Reported measurements

NH4Al(SO4)2(H2O)12 (cubic, H4_13 type) | experimental | density 1.64 g/cm³
Mg0.74Fe0.26SiO3 (orthopyroxene (hypersthene)) | experimental | density 3.42 g/cm³
Na8Mn2(Ge2Se6)2 (monoclinic, calculated from X-ray cell, 220 K) | experimental | density 4.061 g/cm³
Al3(PO4)2(OH)3(H2O)5 (wavellite, printed as specific gravity) | experimental | density 2.36 g/cm³
CuDy3SiSe7 (hexagonal, calculated from X-ray cell) | experimental | density 6.689 g/cm³
Ca3Fe2Si3O12 (Ia-3d, andradite garnet, natural mineral) | experimental | density 3.85 g/cm³
Al2O3 (ceramic, nominal 99.9% Al2O3, typical value, 298 K) | experimental | density 3.96 g/cm³
CaHAsO4(H2O) (haidingerite, 298 K) | experimental | density 2.967 g/cm³
Fe3(PO4)2(H2O)4 (P21/c, ludlamite, calculated from X-ray cell) | experimental | density 3.21 g/cm³
ZnSe (F-43m, stilleite, calculated from X-ray cell) | experimental | density 5.29 g/cm³
TaN (given as specific gravity) | experimental | density 13.8 g/cm³
C (Fd-3m, polycrystal, diamond, CVD, 298 K) | experimental | density 3.51 g/cm³